The band gap of AgAlP2Se6 is approximately 2.42 eV. Ca5(PO4)2(SiO4) has a 5.16 eV band gap.